Values from experiment

Researchers measured Ho2O3 (1s, referenced to C 1s at 285.0 eV, for O) and found that its core-level binding energy is 529.4 eV.
Researchers measured CuIn0.95Ga0.05Se2 (film, chalcopyrite, 3d, C1s reference at 284.7 eV, after argon ion etching, for In) and found that its core-level binding energy is 444.65 eV.
When ZnSO3 (S 2p, C 1s reference 285 eV, for S) is measured, the core-level binding energy is 167.9 eV.
When TaC0.79 (disordered, 4f5/2, for Ta) is measured, the core-level binding energy is 25 eV.
When Na2CO3 (C 1s, referenced to hydrocarbon C 1s at 285.0 eV, for C) is measured, the core-level binding energy is 289.7 eV.
Researchers measured Mg (2s, relative to Fermi level, for Mg) and found that its core-level binding energy is 89 eV.
Researchers measured Ag (3d3/2, for Ag) and found that its core-level binding energy is 373 eV.
When Ag (3s, for Ag) is measured, the core-level binding energy is 718.9 eV.
Researchers measured TiO2 (N 1s, N-doped TiO2, substitutional N on O site, for N) and found that its core-level binding energy is 396 eV.
When SnO2 (P42/mnm, film, rutile, 3d5/2, hydrothermal nanosheet film, for Sn) is measured, the core-level binding energy is 487.11 eV.
Researchers measured Pr (4d, for Pr) and found that its core-level binding energy is 115.1 eV.
Researchers measured FeOOH (Fe 3p, for Fe) and found that its core-level binding energy is 55.6 eV.
When Ca (2p1/2, relative to Fermi level, for Ca) is measured, the core-level binding energy is 349.7 eV.
Researchers measured HfO2 (film, O 1s, for O) and found that its core-level binding energy is 530.4 eV.
When FeS (S 2p, C 1s reference 285 eV, for S) is measured, the core-level binding energy is 162.8 eV.
Researchers measured Cu2ZnSnS4 (film, 2p1/2, SILAR film, for Cu) and found that its core-level binding energy is 952.05 eV.
When Ca10(PO4)6(OH)2 (film, hydroxyapatite, 2p3/2, C 1s at 285.0 eV, for Ca) is measured, the core-level binding energy is 347.8 eV.
Researchers measured NiCO3 (2p3/2 main peak, for Ni) and found that its core-level binding energy is 854.7 eV.
Researchers measured Y2Mo3O12 (3d5/2, undoped, for Y) and found that its core-level binding energy is 158.1 eV.
When Cu2O (2p, relative to highest occupied level, for Cu) is measured, the core-level binding energy is 932.2 eV.
Researchers measured GaAs (3d, relative to valence band maximum, bulk, for Ga) and found that its core-level binding energy is 18.75 eV.
Researchers measured Bi (4f7/2, for Bi) and found that its core-level binding energy is 157 eV.
Researchers measured Eu2O3 (1s, referenced to C 1s at 285.0 eV, for O) and found that its core-level binding energy is 529.2 eV.
Researchers measured Na2HPO4 (P 2p, referenced to C 1s at 285.0 eV, for P) and found that its core-level binding energy is 133.1 eV.